Values from experiment

When GaN (P63mc, powder, wurtzite, to rocksalt) is measured, the transition pressure is 37 GPa. When Tm (hR24, to mS4) is measured, the transition pressure is 124 GPa. Researchers measured GaP (F-43m, zincblende, to GaP-II, reported as beta-tin structure) and found that its transition pressure is 21.5 GPa. Researchers measured KNO2 (324 K) and found that its transition pressure is 0.7845 GPa. When SrSe (Fm-3m, NaCl type, to CsCl type) is measured, the transition pressure is 14 GPa. Researchers measured Ni2SiO4 (olivine, to spinel (first formed), approximate, 1273 K) and found that its transition pressure is 3 GPa. When KHSO4 (between modifications I and IV, 474.7 K) is measured, the transition pressure is 0.1961 GPa. When Bi2O3 (P21/c, α, to amorphous) is measured, the transition pressure is 20 GPa. When Na (Im-3m, bcc (Na-I), to cF4-Cu type (Na-II), 298 K) is measured, the transition pressure is 65 GPa. Researchers measured Am (Am-III, to Am-IV, approximate) and found that its transition pressure is 16 GPa. Researchers measured Ge (Imma, to simple hexagonal, on pressure increase, approximate, 298 K) and found that its transition pressure is 85 GPa. Researchers measured SnO2 (P42/mnm, rutile, to CaCl2 type, bulk material) and found that its transition pressure is 11.8 GPa. When Rb (oC52, to tI19.3 incommensurate host-guest structure, approximate, 298 K) is measured, the transition pressure is 17 GPa. When AgNO3 (I-II transition, 425 K) is measured, the transition pressure is 0.09807 GPa. Researchers measured Eu (bcc, to hcp, approximate) and found that its transition pressure is 12.5 GPa. Researchers measured MnO (powder, distorted B1, to intermediate phase of unidentified structure, on compression, no pressure medium, 298 K) and found that its transition pressure is 90 GPa. When FeCl2 (rhombohedral, to hexagonal CdI2-type structure, approximate) is measured, the transition pressure is 0.4 GPa. When Ga (Ga-V (hR18), to Ga-III (tI2-In type); lower stability limit of new phase, 298 K) is measured, the transition pressure is 14 GPa. When FeS (MnP-related, to monoclinic high-pressure phase, 300 K) is measured, the transition pressure is 7 GPa. Researchers measured Te (to Te-II, 300 K) and found that its transition pressure is 4 GPa. Researchers measured GaAs (Cmcm, GaAs-II (Cmcm), to zincblende, on pressure decrease) and found that its transition pressure is 11.2 GPa. Researchers measured AlSb (F-43m, zincblende, to orthorhombic structure) and found that its transition pressure is 7.9 GPa. Researchers measured CaCO3 (CaCO3-III, to CaCO3-II, on decompression, 298 K) and found that its transition pressure is 1.5 GPa. When Sc (Sc-IV, to Sc-V, hP6, 298 K) is measured, the transition pressure is 240 GPa.